Experimental results

| compound | Schottky barrier for electrons [eV], experimental |
|---|---|
| Ge (n-type, effective barrier, with W) | 0.52 |
| CdSe (vacuum-cleaved surface, with Pt, 298 K) | 0.37 |
| Si (n-type, with NbSi2) | 0.63 |
| Si ((111) face, n-type Si, with NiSi) | 0.62 |
| CdP2 (3.6e+17 carriers per cm³, n-type, electrochemically deposited metal, cleaved surface, with In) | 0.68 |
| Si (n-type, with Ag, 300 K) | 0.78 |
| GaAs ((110) face, n-type, air-exposed surface, after annealing, with Al, 298 K) | 0.83 |
| GaAs ((110) face, n-type, clean UHV-cleaved surface, after 430 C anneal, with Au, I-V) | 0.8 |
| GaN ((0001) face, with Cu) | 0.84 |
| Si (n-type, with Cu) | 0.71 |
| Al2O3 (film, with Al) | 2.9 |
| Si ((111) face, n-type, NiSi layer converted to NiAl3 by heating with Al overlayer, with NiAl3) | 0.76 |